compound & method & superconducting temperature [K] \\
\hline
Nb3Sn (fast-neutron irradiated 4x10^20 cm^-2, annealed 850 C) & experiment & 16.79 \\
AuBa2Ca3Cu4O11 & experiment & 99 \\